Measured properties

formula & method & Néel temperature [K] \\
\hline
DyOCl (P4/nmm) & experiment & 9 \\
LiErF4 & experiment & 0.383 \\